Laboratory data

## NiS2 (298 K)
Lab-measured results
standard entropy: 72 J/(mol K)

## CaF2 (298 K)
Lab-measured results
standard entropy: 68.9 J/(mol K)

## ICl3 (P-1, 298 K)
Lab-measured results
standard entropy: 169 J/(mol K)

## TaB2 (hexagonal, 298 K)
Lab-measured results
standard entropy: 46 J/(mol K)

## MgSO4(H2O)6 (C2/c, hexahydrite, 298 K)
Lab-measured results
standard entropy: 348 J/(mol K)

## VCl3 (AsI3 type, 298 K)
Lab-measured results
standard entropy: 131 J/(mol K)

## Lu2O3 (298.15 K)
Lab-measured results
standard entropy: 109.96 J/(mol K)

## KTcO4 (298 K)
Lab-measured results
standard entropy: 164.78 J/(mol K)

## K (298 K)
Lab-measured results
standard entropy: 64.6 J/(mol K)

## Ti3O5 (298 K)
Lab-measured results
standard entropy: 129.3 J/(mol K)

## KCN
Lab-measured results
standard entropy: 128.52 J/(mol K)

## BaO (298 K)
Lab-measured results
standard entropy: 70 J/(mol K)

## Li2CO3 (C2/c, monoclinic, 298 K)
Lab-measured results
standard entropy: 90.34 J/(mol K)

## Cr (298 K)
Lab-measured results
standard entropy: 23.78 J/(mol K)

## Na2SO4 (thenardite)
Lab-measured results
standard entropy: 150 J/(mol K)

## KF (298 K)
Lab-measured results
standard entropy: 66.5 J/(mol K)